Task: give the experimental result for Hf (at 633 nm, in the basal plane).
Answer: extinction coefficient 3.2

Task: give the experimental result for Ag (film, at 397 nm).
Answer: extinction coefficient 2.07